Measurements on TiO2 (P42/mnm, film, rutile, Ti film oxidized in air at 400 C) yield a unit cell of a = 4.58 Å.